Table 5. Bandgap of some solids
Material	E_g (eV)
Na2In2SiS6	3.27
ZnIn2Se4	1.82